Reported measurements

| formula | static permittivity, experimental |
|---|---|
| Cu2S (chalcocite, real part at 2.45 GHz, lossy mineral sample, 298 K) | 16.72 |
| TiO2 (ceramic, typical value, at 60 Hz) | 90 |
| Ba4Sm9.3333Ti12.6Sn5.4O54 (ceramic, microwave frequency) | 57 |
| Bi4Ti2.96W0.02Cr0.02O12 (ceramic, at 1 MHz, 298 K) | 150 |
| HIO3 (α, neither constant stress nor constant strain, along c) | 8.1 |
| BaTiO3 (film, polycrystalline film, plasma-enhanced MOCVD) | 300 |
| Si (Fd-3m, diamond) | 12 |
| Fe3O4 (magnetite, at 0.1-10 MHz, 298 K) | 20 |
| CeO2 (ceramic, doped with 1 mol% Nd2O3, microwave frequency) | 22.8 |
| Pb(Ti0.48Zr0.52)O3 (ceramic, poled, unclamped (constant stress), in the basal plane) | 1180 |
| Ge | 15.36 |
| Pb0.75Ca0.25(Cr0.5Nb0.5)O3 (ceramic, at 4.3 GHz) | 48 |